Reported measurements

- Pt5Pu (298 K): formation enthalpy (experimental) -265 kJ/mol
- ZrC (298 K): formation enthalpy (experimental) -184 kJ/mol
- UO2(NO3)2(H2O)6 (298 K): formation enthalpy (experimental) -3200 kJ/mol
- LiOH(H2O): formation enthalpy (experimental) -788 kJ/mol
- Li2CO3 (monoclinic): formation enthalpy (experimental) -1210 kJ/mol
- Ca2SiO4 (Pnnm, β, 298 K): formation enthalpy (experimental) -2260 kJ/mol
- PbMoO4 (298.15 K): formation enthalpy (experimental) -1050 kJ/mol
- TaN (298 K): formation enthalpy (experimental) -251 kJ/mol
- NiSO4(H2O)6 (α, 298 K): formation enthalpy (experimental) -2680 kJ/mol
- H2N2O2 (solid, nitramide, 298 K): formation enthalpy (experimental) -90 kJ/mol
- Sb2O3 (298 K): formation enthalpy (experimental) -700 kJ/mol
- AgO (298 K): formation enthalpy (experimental) -12 kJ/mol